{"formula": "ZnO (film, ideality factor 2.68, MBE film on p-type Si, with Au, 298 K)", "source": "experimental", "Schottky barrier for electrons [eV]": 0.68}
{"formula": "SiC (4H, approximate, effective barrier height, with Ni)", "source": "experimental", "Schottky barrier for electrons [eV]": 1.5}
{"formula": "Si ((100) face, n-type, with Pd2Si)", "source": "experimental", "Schottky barrier for electrons [eV]": 0.745}
{"formula": "Si (n-type Si, contact is silicide formed by reaction of the metal, with Gd)", "source": "experimental", "Schottky barrier for electrons [eV]": 0.37}